Reported measurements

PrBa2Cu3O6.93 (orthorhombic, Pr sublattice ordering) by measurement -> Néel temperature 17.5 K
AgF2 (Pbca, α, canted antiferromagnet) by measurement -> Néel temperature 163 K
PrNiO3 (first-order, coincides with metal-insulator transition) by measurement -> Néel temperature 130 K
CuCl2 (C2/m, monoclinic) by measurement -> Néel temperature 23.91 K